Measured properties

compound, source, unit cell
BiB3O6 (α), experimental, "a = 7.116 Å, b = 4.993 Å, c = 6.508 Å"
AgGaGe4Se10 (orthorhombic γ-phase), experimental, c = 7.21 Å
"Cl (orthorhombic, 113 K)", experimental, "a = 8.21 Å, b = 4.5 Å, c = 6.29 Å"
Y2Ni15B9 (298 K), experimental, "a = 15.905 Å, b = 11.615 Å, c = 11.243 Å"
"Pr2O3 (P-3m1, hexagonal La2O3 type)", experimental, "a = 3.851 Å, c = 5.996 Å"
"MnSO4 (powder, α)", experimental, a = 5.264 Å
Na2Pd3O4 (orthorhombic), experimental, c = 13.188 Å
"FeGe (P6/mmm, hexagonal B35 (CoSn type))", experimental, "a = 5.002 Å, c = 4.055 Å"
"Th (Fm-3m, fcc, 298 K)", experimental, a = 5.087 Å
"RbSeH (Fm-3m, NaCl type, 453 K)", experimental, a = 7.21 Å
"ZnYb2S4 (olivine type, along c)", experimental, c = 6.278 Å
LiF (298 K), experimental, a = 4.03 Å
"LaFe4P12 (Im-3, filled skutterudite)", experimental, a = 7.832 Å
SrBe0.75Ge1.25 (AlB2 type), experimental, "a = 4.08 Å, c = 4.66 Å"
Ni5P4, experimental, "a = 6.789 Å, c = 10.986 Å"
"TiN (cubic, stoichiometric TiN1.0)", experimental, a = 4.234 Å
Ca2CoFeO5 (brownmillerite), experimental, "a = 5.367 Å, b = 11.107 Å, c = 14.779 Å"
"Ti36Mn55V5Zr4 (P63/mmc, C14 Laves)", experimental, "a = 4.909 Å, c = 8.011 Å"
Zn2TiO4 (α), experimental, "a = 6.005 Å, c = 8.415 Å"
"LaRhSn (P-62m, powder, ZrNiAl type)", experimental, "a = 7.479 Å, c = 4.217 Å"
"OsO3F2 (monoclinic, high-temperature orange-yellow form)", experimental, "a = 5.571 Å, b = 5.555 Å, c = 5.571 Å"
"TiMo (Im-3m, β-Ti, 298 K)", experimental, a = 3.196 Å
CsN3 (tetragonal), experimental, c = 8.04 Å
"Nd (high-temperature form, above 868 C)", experimental, a = 4.13 Å